Measured properties

- Tl2Sb6As4S16 (Pna21, at 400 nm, pierrotite, R2, higher reflectance of polished section): reflectance (experimental) 39.6 %
- Hg6Si2O7 (at 640 nm, edgarbaileyite): reflectance (experimental) 13.8 %
- FeS2 (marcasite, white light, natural mineral, mean value): reflectance (experimental) 52.2 %
- Cu2O (cuprite, green light): reflectance (experimental) 30 %
- Sb2Te3 (R-3m, at 700 nm, tellurantimony, R1, polished section, natural mineral): reflectance (experimental) 65 %
- Pt (film, at 650 nm, electrolytically deposited, normal incidence): reflectance (experimental) 66.5 %
- Au (at 470 nm, native gold): reflectance (experimental) 38.5 %
- Ir (at 472 nm, cubic, natural mineral grain): reflectance (experimental) 78.2 %
- C (Fd-3m, at 10000 nm, diamond, natural diamond): reflectance (experimental) 16.68 %
- SnO2 (at 370 nm, cassiterite, mean over natural grains, unpolarised light): reflectance (experimental) 13 %
- FeTiO3 (R-3, at 1000 nm, ilmenite, mean over natural grains, unpolarised, in air): reflectance (experimental) 17.4 %
- Cu4Fe5S8 (at 580 nm, haycockite, R2, polished section): reflectance (experimental) 37.3 %
- Al (film, at 633 nm, vacuum vapor deposited coating): reflectance (experimental) 90.8 %
- Co3S4 (linnaeite, visible light): reflectance (experimental) 46 %
- Rh (film, at 650 nm, freshly deposited film, 298 K): reflectance (experimental) 79.7 %
- ZnO (zincite, green light): reflectance (experimental) 11 %